Experimental results

CaLaBa(Cu0.99Fe0.01)3O7 (P4/mmm, polycrystal, tetragonal, species C, chain site square pyramid, aged 12 years, for Fe, 298 K) was studied experimentally, and its quadrupole splitting equals 1.1 mm/s. NbH0.40 (β, orthorhombic, dilute Fe probe in hydride component of Nb-Fe-H alloy, for Fe, 298 K) was studied experimentally, and its quadrupole splitting equals 0.29 mm/s. ZnFeF5(H2O)2 (Fe3+ site, for Fe, 297 K) was studied experimentally, and its quadrupole splitting equals 0.59 mm/s. As measured, Rb3Fe(CN)6(H2O)2 (for Fe) is found to have a quadrupole splitting of 0.43 mm/s. RbFeF3 (powder, tetragonal distorted perovskite, antiferromagnetic state, for Fe, 88 K) was studied experimentally, and its quadrupole splitting equals 0.15 mm/s. As measured, Cs2RuBr5(NO) (for Ru, 4.2 K) is found to have a quadrupole splitting of 0.08 mm/s. Li1.45FePS3 (Fe(B) site, reduced iron, for Fe, 298 K) was studied experimentally, and its quadrupole splitting equals 0.48 mm/s. As measured, Fe0.93O (wüstite, second of two doublets, for Fe, 297 K) is found to have a quadrupole splitting of 0.78 mm/s. Fe2P2O7 (powder, Fe2+ site 2 (27% area), for Fe, 295 K) was studied experimentally, and its quadrupole splitting equals 2.6 mm/s. As measured, Fe(NO3)3(H2O)9 (for Fe, 298 K) is found to have a quadrupole splitting of 0.4 mm/s. As measured, Fe0.8Ti0.2Te1.45 (powder, hexagonal Phase I, NiAs-like, main doublet, 91% of Fe; remainder a singlet, for Fe, 298 K) is found to have a quadrupole splitting of 0.29 mm/s. BaFeO4 (for Fe, 298 K) was studied experimentally, and its quadrupole splitting equals 0.16 mm/s. As measured, Co(OH)2 (β, 57Fe daughter of 57Co dopant, for Fe, 298 K) is found to have a quadrupole splitting of 2.9 mm/s. As measured, FeF3 (amorphous, mean of distribution, vapour-deposited, for Fe, 298 K) is found to have a quadrupole splitting of 0.58 mm/s. Ag3Fe(CN)6 (for Fe, 147 K) was studied experimentally, and its quadrupole splitting equals 0.86 mm/s. Fe(NH4SO4)2(H2O)6 (for Fe, 298 K) was studied experimentally, and its quadrupole splitting equals 1.7 mm/s.